formula & method & unit cell \\
\hline
MgLiZn (cubic θ, approximate composition) & experiment & a = 7.46 Å \\
CdYb4S7 (monoclinic) & experiment & a = 12.55 Å, b = 3.79 Å, c = 11.28 Å \\
CaMg3(CO3)4 (R32, powder, huntite) & experiment & a = 9.5 Å, c = 7.82 Å \\
NaCl (fcc, extrapolated from room temperature to static limit, zero-point motion removed, 0 K) & experiment & a = 5.58 Å \\
Ca(Ni0.5W0.5)O3 (orthorhombic) & experiment & a = 5.55 Å, b = 5.4 Å, c = 7.7 Å \\
Al2SiO5 (sillimanite) & experiment & a = 7.44 Å, c = 5.75 Å \\
CeS2 (orthorhombic) & experiment & a = 8.1 Å, b = 16.22 Å, c = 4.09 Å \\
BaNd2O4 (CaFe2O4 type) & experiment & a = 10.59 Å, b = 12.45 Å, c = 3.6 Å \\
Bi2O3 (Fm-3m, δ) & experiment & a = 5.65 Å \\
Mg6Al2(CO3)(OH)16(H2O)4 (manasseite) & experiment & a = 6.13 Å, c = 15.37 Å \\
Tl6PbI10 (P-62c) & experiment & a = 10.56 Å, c = 13.52 Å \\
La0.35Pr0.35Ca0.3MnO3 (film, tetragonally distorted perovskite, perovskite subcell (a/2), strained 60 nm film on SrTiO3) & experiment & a = 3.88 Å \\
EuB6 (Pm-3m, CaB6 type, 300 K) & experiment & a = 4.19 Å \\
Tm (P63/mmc, close-packed hexagonal, 298 K) & experiment & a = 3.54 Å, c = 5.55 Å \\
Ca10SiP4SO24(OH)2 (apatite) & experiment & a = 9.44 Å, c = 6.96 Å \\
YNi2B2C (I4/mmm, 298 K) & experiment & a = 3.53 Å \\
HfC (Fm-3m, NaCl type) & experiment & a = 4.65 Å \\
Ag2S (α, monoclinic) & experiment & c = 7.87 Å \\
Ba4Ge2SnS8Br2 (orthorhombic) & experiment & a = 11.98 Å, b = 9.14 Å, c = 8.84 Å \\
AlO(OH) (γ, boehmite) & experiment & a = 3.69 Å, b = 12.24 Å, c = 2.86 Å \\
Be3SiO4(OH)2 (sphaerobertrandite) & experiment & a = 5.08 Å, b = 4.64 Å, c = 17.66 Å \\
Ti3Li2MgO8 (ordered spinel) & experiment & a = 8.38 Å \\
Eu0.85La0.15FeAs2 (112-type, P21/m) & experiment & a = 3.98 Å, b = 3.9 Å, c = 10.64 Å \\
Cs2LiTmBr6 (6L (HT-K2LiAlF6 type)) & experiment & a = 7.77 Å, c = 19.25 Å \\